## LiI (293 K)
Lab-measured results
linear thermal expansion coefficient: 59.4 10⁻⁶/K

## CaMg0.5AlSi1.5O6 (clinopyroxene, mean from room temperature, along c)
Lab-measured results
linear thermal expansion coefficient: 7.9 10⁻⁶/K